As measured, SiO2 (amorphous, 298 K) is found to have a density of 2.206 g/cm³.
As measured, AlN (ceramic, 98-99.8% purity) is found to have a density of 3.255 g/cm³.
As measured, C (amorphous, film, ta-C, tetrahedral amorphous carbon, sp3 fraction above 80%) is found to have a density of 3.3 g/cm³.
CaAl3(PO4)(SO4)(OH)6 (R-3m, woodhouseite, X-ray density) was studied experimentally, and its density equals 3.02 g/cm³.